Ir2Sc is metallic, so its band gap is 0 eV.

Re24Sc5 is metallic, so its band gap is 0 eV.